Experimental results

## Zr0.913Y0.087O1.957 (approximate; 8 wt% Y2O3)
Measured results
melting point: 2700 °C

## BeAl2O4
Measured results
melting point: 1870 °C